Experimental results

In the laboratory, Ba (300 K) shows a linear thermal expansion coefficient of 20.7 10⁻⁶/K.

In the laboratory, Sn (tetragonal, along c) shows a linear thermal expansion coefficient of 32.24 10⁻⁶/K.

In the laboratory, ScF3 (Pm-3m, cubic ReO3 type, 60 to 110 K) shows a linear thermal expansion coefficient of -14 10⁻⁶/K.

According to lab measurements, MgTi2O5 (pseudobrookite, Cmcm setting, along c, 293 to 1293 K) has a linear thermal expansion coefficient of 15.9 10⁻⁶/K.

In the laboratory, Li (recommended value, 100 K) shows a linear thermal expansion coefficient of 21 10⁻⁶/K.

According to lab measurements, RbI (20 K) has a linear thermal expansion coefficient of 6 10⁻⁶/K.

In the laboratory, Ni (500 K) shows a linear thermal expansion coefficient of 15.1 10⁻⁶/K.

According to lab measurements, Ni (commercial purity, typical value) has a linear thermal expansion coefficient of 11.9 10⁻⁶/K.

In the laboratory, Th (alpha, fcc, 948 to 1273 K) shows a linear thermal expansion coefficient of 13.8 10⁻⁶/K.

According to lab measurements, ThO2 (300 to 873 K) has a linear thermal expansion coefficient of 7.7 10⁻⁶/K.

According to lab measurements, SiO2 (polycrystal, tridymite, mean over range, devitrified quartz glass with small alkali additions, 673 to 1473 K) has a linear thermal expansion coefficient of 1.1 10⁻⁶/K.

According to lab measurements, HgS (cinnabar, in the basal plane) has a linear thermal expansion coefficient of 18 10⁻⁶/K.